Reported measurements

composition	band gap (measured) [eV]
AlP (F-43m, zincblende, optical transmission, 300 K)	2.45